Measured properties

When Au0.831Ag0.169 (at 470 nm, 900 fine) is measured, the reflectance is 43.5 %.